Magnesium arsenide (Mg3As2) is known to have a band gap of approximately 2.6 eV. Na4MgSi2Se6 is characterized by a band gap of 2.85 eV.